## CuSO4(H2O)5 (at 589 nm, triclinic, least principal value)
Experimental results
refractive index: 1.5

## AgBr (IR window material)
Experimental results
refractive index: 2.3

## RbH2PO4 (at 532.1 nm, along c)
Experimental results
refractive index: 1.5

## NaAl(SO4)2(H2O)12 (at 486.1 nm, cubic (soda alum))
Experimental results
refractive index: 1.4

## SiO2 (at 546 nm, quartz, in the basal plane, 273 K)
Experimental results
refractive index: 1.5

## Na3AlF6 (at 589 nm, cryolite, monoclinic, greatest principal value)
Experimental results
refractive index: 1.3

## Pb5(AsO4)3Cl (P63/m, at 589 nm, mimetite, along c)
Experimental results
refractive index: 2.1

## Fe2TiO5 (Cmcm, at 671 nm, pseudobrookite, least principal value)
Experimental results
refractive index: 2.4